Measured properties

compound & method & piezoelectric coefficient d15 [pC/N] \\
\hline
LiNbO3 (298 K) & experiment & 73.7 \\
LiGaO2 (orthorhombic) & experiment & -6.9 \\
LiIO3 (α, hexagonal) & experiment & 55.5 \\